- CsNiF3: magnetic order (lab-measured) antiferromagnetic